Reported measurements

Experiment gives NaVO3(H2O)2 (at 589 nm, munirite, biaxial crystal) a refractive index of 1.8.
Experiment gives Ir (at 729 nm) a refractive index of 2.7.